Experimental results

As measured, ZnO (film, c-axis-oriented rf-sputtered film on Al2O3) is found to have a density of 5.72 g/cm³.
Ti (hcp, 298 K) was studied experimentally, and its density equals 4.506 g/cm³.
Pb0.5Mo3Se4 (rhombohedral, calculated from X-ray cell) was studied experimentally, and its density equals 7.44 g/cm³.
PdSe2 (Pbca, distorted pyrite-type orthorhombic) was studied experimentally, and its density equals 6.77 g/cm³.